How wide is the band gap in AgTlS2? It's 1.1 eV. The accepted value for the band gap of TlGaS2 is around 2.45 eV. The band gap in TlGaSnSe4 amounts to 1.95 eV. It takes around 0.9 eV to lift an electron across the band gap of TlS.